Experimental results

When LaFe11.384Mn0.356Si1.26H1.52 (298 K) is measured, the thermal conductivity is 9 W/(m K).

When VN (cubic) is measured, the thermal conductivity is 5.2 W/(m K).

When TaC (fcc) is measured, the thermal conductivity is 22 W/(m K).

Researchers measured Cs2MoO4 (ceramic, hot-pressed or spark plasma sintered pellet, from diffusivity and literature heat capacity, 800 K) and found that its thermal conductivity is 0.5 W/(m K).

Researchers measured Y2O3 (colorless sample, 293 K) and found that its thermal conductivity is 12 W/(m K).

When ZnS (F-43m, zincblende, Cr2+-doped laser material, 300 K) is measured, the thermal conductivity is 27 W/(m K).

Researchers measured Hf (323 K) and found that its thermal conductivity is 22 W/(m K).

Researchers measured Pb0.98Ga0.02Te0.9Se0.1 (polycrystal, lattice part (including bipolar), electronic part subtracted, 298 K) and found that its thermal conductivity is 1 W/(m K).

Researchers measured Sn (tetragonal (white tin)) and found that its thermal conductivity is 63 W/(m K).

When Lu3Al5O12 (101 K) is measured, the thermal conductivity is 25 W/(m K).

Researchers measured Ca5(PO4)3F (fluorapatite) and found that its thermal conductivity is 2 W/(m K).

When Be2C (ceramic, pressed and sintered, in argon, 300 K) is measured, the thermal conductivity is 32 W/(m K).

When AlN (hexagonal, 300 K) is measured, the thermal conductivity is 320 W/(m K).

When Pt (fcc) is measured, the thermal conductivity is 69 W/(m K).

When W (373 K) is measured, the thermal conductivity is 170 W/(m K).

When SiC (ceramic, density 3.1 g/cm3, 1473 K) is measured, the thermal conductivity is 39 W/(m K).

Researchers measured MgAl2O4 (Fd-3m, spinel, listed for 500 C comparison) and found that its thermal conductivity is 7.9 W/(m K).

Researchers measured TiB2 (1300 K) and found that its thermal conductivity is 70 W/(m K).

When Fe (373 K) is measured, the thermal conductivity is 68 W/(m K).

When Sn0.74Pb0.20Ti0.06Se (polycrystal, n-type, perpendicular to pressing direction, 773 K) is measured, the thermal conductivity is 0.58 W/(m K).

When In (I4/mmm, tetragonal, In type) is measured, the thermal conductivity is 82 W/(m K).

When Mo (90 K) is measured, the thermal conductivity is 183 W/(m K).

When NaCl (artificial crystal, 308 K) is measured, the thermal conductivity is 6.2 W/(m K).

Researchers measured Pt0.899Ir0.101 (cold-worked, 300 K) and found that its thermal conductivity is 30 W/(m K).